Q: What Poisson's ratio has been measured for Pt60Ni15P25 (amorphous, 298 K)?
A: 0.42.

Q: What Poisson's ratio has been measured for Al6Si2O13 (ceramic, mullite, 298 K)?
A: 0.29.

Task: give the experimental result for KCoF3 (Pm-3m, perovskite, Hill average of measured single-crystal constants, 298 K).
Answer: Poisson's ratio 0.297

Q: What Poisson's ratio has been measured for Ti (220 K)?
A: 0.315.

Task: give the experimental result for Al (polycrystal, Hill average of single-crystal elastic constants, 173.2 K).
Answer: Poisson's ratio 0.355

Task: give the experimental result for CdTe.
Answer: Poisson's ratio 0.41

Task: give the experimental result for Be2C (Fm-3m, CaF2 type).
Answer: Poisson's ratio 0.1

Task: give the experimental result for SiO2 (cristobalite, average over directions).
Answer: Poisson's ratio -0.16